The accepted value for the band gap of Cs₂PbI₂Cl₂ is about 3.04 eV.

Take the band gap of Ho₂S₃ to be about 2.58 eV.

Another example is Ho₂O₃, with a band gap of 5.3 eV.

HoB₁₂ is metallic, so its band gap is 0 eV.